Measured properties

| composition | superconducting temperature [K], experimental |
|---|---|
| ErRh4B4 (P42/nmc, CeCo4B4 type, superconductivity lost below ferromagnetic ordering near 0.93 K) | 8.7 |
| Nb3Sn (Pm-3n, A15, zero field) | 19 |
| Tl2Ba2Ca3Cu4O12 (Tl-2234, highest reported) | 119 |
| Ga (amorphous, film, deposited at 4 K) | 8.4 |
| PrFeAsO0.85 (P4/nmm, polycrystal, nominal oxygen content, actual deficiency likely smaller) | 3 |
| KFe2As2 (approximate, just under this value) | 4 |
| ZrRuP (hexagonal) | 13 |
| W3P (I-4, D0_e) | 2.3 |
| TaN | 11 |
| GdBa2Cu2.775Ni0.225O6.96 | 65 |
| Ba2Y0.5Sc0.5Cu3O7 (orthorhombic 1-2-3 perovskite, transition midpoint; oxygen content printed as 6+x, O7 nominal) | 90 |
| LiTi2O4 (spinel) | 14 |
| Bi2.15Sr1.85CuO6 (oxygen annealed) | 6.5 |
| Bi2Sr2CaCu2O8 (Bi2212, overdoped) | 78 |
| TaC (Fm-3m, NaCl type) | 9.3 |
| Hg (β) | 4 |